Reported measurements

Q: What standard entropy has been measured for Cu2O (298 K)?
A: 92.36 J/(mol K).

Task: give the experimental result for Zn (hcp, 298 K).
Answer: standard entropy 41.6 J/(mol K)

Task: give the experimental result for KAlSi3O8 (sanidine, 298 K).
Answer: standard entropy 230 J/(mol K)

Q: What standard entropy has been measured for MnO (298 K)?
A: 60.2 J/(mol K).

Q: What standard entropy has been measured for KBH4 (298 K)?
A: 106.3 J/(mol K).

Q: What standard entropy has been measured for SrCO3 (orthorhombic, 298 K)?
A: 97.1 J/(mol K).

Q: What standard entropy has been measured for GaS (hexagonal, 298 K)?
A: 57.7 J/(mol K).

Q: What standard entropy has been measured for (NH4)2SO4 (298 K)?
A: 220 J/(mol K).

Task: give the experimental result for Fe2SiO4 (Fd-3m, γ, spinel, evaluated from phase equilibrium and calorimetric data, 298 K).
Answer: standard entropy 141.03 J/(mol K)

Task: give the experimental result for Ag (298.15 K).
Answer: standard entropy 42.56 J/(mol K)

Task: give the experimental result for HfCl4 (298 K).
Answer: standard entropy 190.7 J/(mol K)

Task: give the experimental result for CuSO4(H2O) (298 K).
Answer: standard entropy 149.7 J/(mol K)

Q: What standard entropy has been measured for CoSe2 (slightly extrapolated from data up to 282 K, read from graph, 298 K)?
A: 97.2 J/(mol K).

Q: What standard entropy has been measured for NaCrO2 (hexagonal, 298 K)?
A: 81.2 J/(mol K).

Q: What standard entropy has been measured for Ca (Fm-3m, α, fcc, 298 K)?
A: 41.3 J/(mol K).

Task: give the experimental result for S (β, monoclinic, 298 K).
Answer: standard entropy 33.03 J/(mol K)